Dy (collinear, moments in basal plane, below Curie point) by measurement -> magnetic order ferromagnetic
ErPd2Sn (Fm-3m, L2_1 (Heusler)) by measurement -> magnetic order antiferromagnetic
CoTa3S6 by measurement -> magnetic order antiferromagnetic
CrO2 (rutile) by measurement -> magnetic order ferromagnetic